## CrFeCoNi (polycrystal, fcc)
Experimental results
density: 8.229 g/cm³

## Li1.58Ag0.42ZnSnS4 (orthorhombic, calculated from X-ray cell)
Experimental results
density: 3.526 g/cm³

## Cr2GeC (211 MAX phase, theoretical density from lattice parameters)
Experimental results
density: 6.88 g/cm³

## Co0.66Ni0.33O (powder, theoretical (X-ray) density, slightly cation-deficient solid solution)
Experimental results
density: 6.564 g/cm³

## Mn4Ta2O9 (hexagonal, Mn4Nb2O9 type)
Experimental results
density: 6.81 g/cm³

## Al2O3 (ceramic, 99.5% alumina)
Experimental results
density: 3.94 g/cm³

## TeI (C2/m, β, X-ray density)
Experimental results
density: 5.56 g/cm³

## Al2Si2O5(OH)4 (Cc, nacrite)
Experimental results
density: 2.5 g/cm³